Experiment gives Fe2F5(H2O)2 (Imma) a density of 2.94 g/cm³. Experiment gives As (amorphous, black (beta)) a density of 4.7 g/cm³. Experiment gives Na2Al2B2O7 (P-31c, powder, trigonal, calculated from X-ray cell) a density of 2.532 g/cm³. Experiments find that AgErSe2 (orthorhombic, AgErSe2 type) has a density of 7.25 g/cm³.